formula, source, electron mobility [cm²/(V s)]
"GaAs (film, 3.5e+17 carriers per cm³, n-type, Si-doped epitaxial layer, 77 K)", experimental, 3380
"SnO2 (film, 4e+20 carriers per cm³, Sb-doped, spray-deposited, Hall)", experimental, 17
"GaAs (near-intrinsic impurity level, 300 K)", experimental, 8500
GaAs, experimental, 8400
"GaSb (cubic, 300 K)", experimental, 4000
"PbS (drift, 300 K)", experimental, 600
"CdS (7.8e+18 carriers per cm³, n-type, Ga-doped, Hall, 298 K)", experimental, 229
"Si (low field, 300 K)", experimental, 1450
"Pb0.995Sn0.005Te0.997I0.003 (Fm-3m, 6.1e+19 carriers per cm³, rock-salt, n-type, iodine-doped, Hall, 298 K)", experimental, 612
"InP (F-43m, 6e+15 carriers per cm³, sphalerite, n-type)", experimental, 5000
"Ga0.32In0.68As (6.2e+16 carriers per cm³, 77 K)", experimental, 17500
GaAs (low-field), experimental, 8500
"ZnO (P63mc, wurtzite, 298 K)", experimental, 220
"CdS (film, 3e+13 carriers per cm³, undoped, near-stoichiometric, magnetron sputtered)", experimental, 2
"GaAs (film, 1e+14 carriers per cm³, n-type MOVPE epilayer, 77 K)", experimental, 120000
GaN (bulk), experimental, 1000
"(In0.36Ga0.64)2O3 (film, 2.5e+19 carriers per cm³, n-type, sputtered film, vacuum heat-treated, Hall)", experimental, 9.1
"ZnO (film, 7.6e+19 carriers per cm³, Ga-doped, N-implanted 1e15 cm-2, annealed in O2 at 550 C, Hall, 298 K)", experimental, 23
"GaP (n-type, Hall, 300 K)", experimental, 84
"InP (1e+17 carriers per cm³, doping level 1e17 cm-3)", experimental, 3000
"La0.1Co4Sb12 (2.3e+20 carriers per cm³, skutterudite, nominal composition, measured void occupancy 4.9%)", experimental, 14.2
"GaN (film, 9e+17 carriers per cm³, wurtzite, n-type, Si-doped, MEE-grown on sapphire without buffer, V/III about 0.5, in the basal plane, Hall, 298 K)", experimental, 138
"ZnO (P63mc, film, wurtzite, n-type, polycrystalline film annealed in O2 at 500 C, Hall)", experimental, 11
"SiC (F-43m, film, 1.6e+16 carriers per cm³, 3C, undoped n-type CVD epilayer on Si(100), Hall, 298 K)", experimental, 637